Experiments find that BaTiO3 (visible light, zero-field index) has a refractive index of 2.4.
Experiments find that CaV6O16(H2O)9 (at 589 nm, metahewettite, middle principal value) has a refractive index of 2.1.